| compound | heat of adsorption [kcal/mol], lab-measured |
|---|---|
| Ni ((111) face, fcc, for CO) | 27 |
| W (dilute layer, chemisorption, for Cs) | 64 |
| Ni (dilute layer, chemisorption, for O2) | 115 |
| W (film, for H2, 298 K) | 46.5 |
| Mo (chemisorption, for H2) | 40 |
| Fe (film, initial value at low coverage, for H2, 296 K) | 32 |
| MnCl2 (zero surface coverage, for 2-chlorobutane, 343 to 368 K) | 7.85 |
| W (polycrystal, extrapolated to bare surface, slightly above room temperature, for H2) | 45 |